Q: What density has been measured for FeNi (Fm-3m, taenite, from unit cell)?
A: 8.263 g/cm³.

Task: give the experimental result for Cs2MnGe3S8 (monoclinic, calculated from X-ray cell).
Answer: density 3.337 g/cm³